Zn by measurement -> pressure derivative of the bulk modulus 6.4
RbBr by measurement -> pressure derivative of the bulk modulus 5.59
W (Im-3m, polycrystal, bcc) by measurement -> pressure derivative of the bulk modulus 4
GeO2 (quartz structure) by measurement -> pressure derivative of the bulk modulus 2.2